Measured properties

composition	heat capacity (measured) [J/(mol K)]
S (orthorhombic, 298 K)	23
KBr (298 K)	54